Values from experiment

- RbNaCaTh(Si8O20) (tetragonal, along a, 873 K): linear thermal expansion coefficient (measured) 6.4 10⁻⁶/K
- CdIn2S4 (Fd-3m, spinel, 298 K): linear thermal expansion coefficient (measured) 8.4 10⁻⁶/K
- MgSiO3 (clinoenstatite, 293 to 873 K): linear thermal expansion coefficient (measured) 8.9 10⁻⁶/K
- Ni (mean): linear thermal expansion coefficient (measured) 12 10⁻⁶/K
- C (amorphous, glassy carbon, 500 K): linear thermal expansion coefficient (measured) 3.3 10⁻⁶/K
- TeO2 (amorphous): linear thermal expansion coefficient (measured) 17 10⁻⁶/K
- NbC (293 to 1873 K): linear thermal expansion coefficient (measured) 7.15 10⁻⁶/K
- CoFe2O4 (Fd-3m, spinel): linear thermal expansion coefficient (measured) 12 10⁻⁶/K
- Al6Si2O13 (mullite, mean linear coefficient, 273 to 1273 K): linear thermal expansion coefficient (measured) 5.3 10⁻⁶/K
- Pd (673 K): linear thermal expansion coefficient (measured) 12.78 10⁻⁶/K
- Cu0.776Mn0.224 (well-annealed alloy, provisional evaluated values, 700 K): linear thermal expansion coefficient (measured) 23.4 10⁻⁶/K
- Al (at 273 or 293 K): linear thermal expansion coefficient (measured) 23 10⁻⁶/K
- Tm (approximate, along c, 293 K): linear thermal expansion coefficient (measured) 18 10⁻⁶/K
- VOCl (FeOCl type, along c, 78 to 300 K): linear thermal expansion coefficient (measured) 13.5 10⁻⁶/K
- Fe0.705Co0.29Mn0.005 (well-annealed alloy, provisional values, 500 K): linear thermal expansion coefficient (measured) 11 10⁻⁶/K
- Zr (P63/mmc, α, hcp (A3), Hf content below 0.01%, along c, 293 K): linear thermal expansion coefficient (measured) 6.389 10⁻⁶/K